Task: give the experimental result for Al (298 K).
Answer: shear modulus 27.6 GPa

Q: What shear modulus has been measured for Ti (P63/mmc, hcp)?
A: 41 GPa.

Q: What shear modulus has been measured for Cu (polycrystal, 99.9% purity)?
A: 46 GPa.

Task: give the experimental result for InP (F-43m, zincblende, single-crystal shear constant C', not polycrystal average).
Answer: shear modulus 22.5 GPa

Q: What shear modulus has been measured for CdTe (polycrystal, 298 K)?
A: 14 GPa.

Q: What shear modulus has been measured for ZrSiO4 (I41/amd, zircon, Hill average from single-crystal elastic constants, 298 K)?
A: 108.92 GPa.

Q: What shear modulus has been measured for Fe (approximate value)?
A: 77 GPa.

Q: What shear modulus has been measured for CdF2 (Fm-3m, fluorite)?
A: 36.3 GPa.

Task: give the experimental result for Bi (polycrystal, cast block, average over directions).
Answer: shear modulus 12.2 GPa

Q: What shear modulus has been measured for Al2O3 (ceramic)?
A: 165 GPa.

Q: What shear modulus has been measured for Al (Fm-3m, fcc, 298 K)?
A: 25 GPa.

Task: give the experimental result for Al2O3 (ceramic, 99.9% alumina, transparent grade).
Answer: shear modulus 162 GPa

Q: What shear modulus has been measured for Ta (291 K)?
A: 61.8 GPa.

Q: What shear modulus has been measured for Ba?
A: 4.9 GPa.

Q: What shear modulus has been measured for BaF2 (frankdicksonite, 298 K)?
A: 25.1 GPa.

Q: What shear modulus has been measured for Sn (tetragonal)?
A: 18.4 GPa.

Task: give the experimental result for NiF2 (P42/mnm, rutile, Hill average from single-crystal elastic constants, 300 K).
Answer: shear modulus 45.9 GPa

Q: What shear modulus has been measured for KCl?
A: 10 GPa.

Task: give the experimental result for ThO2 (ceramic).
Answer: shear modulus 88 GPa

Q: What shear modulus has been measured for Ni3Al (Pm-3m, L1_2)?
A: 77.3 GPa.

Task: give the experimental result for Ag (fcc).
Answer: shear modulus 30.3 GPa

Task: give the experimental result for MgAl5.2O8.8 (Fd-3m, spinel, isotropic average from single-crystal data, 298 K).
Answer: shear modulus 115.3 GPa

Q: What shear modulus has been measured for H2O (ice I, isotropic average, 257 K)?
A: 3.48 GPa.

Task: give the experimental result for CaCO3 (R-3c, calcite, Hill average of single-crystal stiffnesses, 298 K).
Answer: shear modulus 31.74 GPa